Laboratory data

| formula | Schottky barrier for electrons [eV], lab-measured |
|---|---|
| HfO2 (film, from band gap minus valence band offset, with Pt) | 3.3 |